Experimental results

[measured] Au (approximate): work function = 5.1 eV
[measured] TiO2 ((100) face, polished and annealed, (1x7), reduced): work function = 5.5 eV
[measured] Pt: work function = 5.39 eV
[measured] Cu: work function = 4.9 eV
[measured] SnO2: work function = 4.5 eV
[measured] BiOBr (powder, as-synthesised nanoflower powder): work function = 3.79 eV
[measured] W ((911) face, recrystallized drawn wire, 298 K): work function = 4.56 eV
[measured] Cu (approximate, surface state affects value): work function = 4.48 eV
[measured] Mo ((100) face): work function = 4.46 eV
[measured] Ti (typical literature value): work function = 4.3 eV
[measured] Si ((111) face, n-type 1 ohm cm, 7x7 reconstructed, 298 K): work function = 5.05 eV
[measured] Re (hexagonal): work function = 4.8 eV